Values from experiment

W by measurement -> melting point 3430 °C